Values from experiment

- KSr2Nb5O15 (tungsten bronze type): ferroelectric Curie temperature (lab-measured) 156 °C
- Pb5Ge3O11 (Czochralski-grown): ferroelectric Curie temperature (lab-measured) 177 °C
- Pb(Ti0.54Zr0.46)O3 (with 1% Nd2O3 added): ferroelectric Curie temperature (lab-measured) 350 °C
- LiNbO3 (stoichiometric): ferroelectric Curie temperature (lab-measured) 1200 °C
- (NH4)2SO4: ferroelectric Curie temperature (lab-measured) -49.7 °C
- Na0.5K0.5NbO3 (ceramic, perovskite, orthorhombic, hot pressed): ferroelectric Curie temperature (lab-measured) 420 °C
- Bi0.62Pb0.38Mg0.31Ti0.69O3 (ceramic, sintered at 1050 C): ferroelectric Curie temperature (lab-measured) 389.2 °C
- BaTiO3: ferroelectric Curie temperature (lab-measured) 110 °C
- Na0.5K0.5NbO3 (ceramic, approximate, undoped, permittivity peak): ferroelectric Curie temperature (lab-measured) 420 °C
- NaH3(SeO3)2 (β, paraelectric α to ferroelectric β, second-order close to first-order): ferroelectric Curie temperature (lab-measured) -78.6 °C
- Bi4Ti3O12 (ceramic, approximate): ferroelectric Curie temperature (lab-measured) 650 °C
- KNbO3 (orthorhombic perovskite): ferroelectric Curie temperature (lab-measured) 420 °C